Experimental results

Q: What bulk modulus has been measured for NaF (polycrystal, cubic, isotropic average from single-crystal data, 293 K)?
A: 49 GPa.

Task: give the experimental result for Pb0.884Cd0.116Te (Fm-3m, rocksalt, 298 K).
Answer: bulk modulus 34 GPa